Measured properties

Experiment gives U (Im-3m, polycrystal, γ, for Au, 1058 to 1280 K) a diffusion prefactor D0 of 0.00486 cm²/s.
Experiment gives Au5Al2 (approximate, from intermetallic layer growth; techniques not mutually consistent, for Au, 594 to 672 K) a diffusion prefactor D0 of 0.04 cm²/s.
Experiment gives Hf (Im-3m, β (bcc, A2), for Hf, 2012 to 2351 K) a diffusion prefactor D0 of 0.0011 cm²/s.
Experiment gives Cu (for Sn) a diffusion prefactor D0 of 1.13 cm²/s.